Laboratory data

## PbSiO3 (monoclinic, 293 K)
Experimental results
density: 6.49 g/cm³

## Cu3SnS4 (I-42m, kuramite, calculated from cell)
Experimental results
density: 4.56 g/cm³

## NaI (Tl-doped scintillator)
Experimental results
density: 3.67 g/cm³

## Pd0.95Ru0.05
Experimental results
density: 12 g/cm³

## Pu (γ, face-centred orthorhombic, 508 K)
Experimental results
density: 17.14 g/cm³

## LuN (cubic, theoretical (fully dense) density)
Experimental results
density: 11.59 g/cm³

## TbN (Fm-3m, NaCl type)
Experimental results
density: 9.567 g/cm³

## Na6(CO3)(SO4)2 (burkeite)
Experimental results
density: 2.57 g/cm³

## Co(BrO3)2(H2O)6 (cubic)
Experimental results
density: 2.55 g/cm³

## Li (Im-3m, bcc, corrected for 0.27% Al impurity, 293 K)
Experimental results
density: 0.534 g/cm³

## Ti5P3
Experimental results
density: 4.82 g/cm³

## ErCl3(H2O)6
Experimental results
density: 2.61 g/cm³

## (NH4)2PoBr6 (face-centered cubic)
Experimental results
density: 3.78 g/cm³

## CaHo2Te4 (rhombohedral)
Experimental results
density: 6.15 g/cm³

## Ni2Si (orthorhombic, 298 K)
Experimental results
density: 7.4 g/cm³

## K3C60 (Fm-3m, fcc, crystallographic density, 300 K)
Experimental results
density: 1.93 g/cm³

## Fe (over 99.9% pure, 298 K)
Experimental results
density: 7.9 g/cm³

## C (lonsdaleite (hexagonal diamond), calculated density)
Experimental results
density: 3.51 g/cm³

## Fe2TiO5 (Cmcm, pseudobrookite, natural crystal, specific gravity)
Experimental results
density: 4.39 g/cm³

## HgTe (F-43m, zincblende)
Experimental results
density: 8.21 g/cm³

## Rb2Fe(SeO4)2(H2O)6 (monoclinic)
Experimental results
density: 2.819 g/cm³

## NaAlSi2O6 (jadeite, printed as specific gravity)
Experimental results
density: 3.33 g/cm³

## Na2B4O7 (amorphous)
Experimental results
density: 2.4 g/cm³

## Mg (polycrystal, extruded, >99.9% purity, 0.02% porosity)
Experimental results
density: 1.7397 g/cm³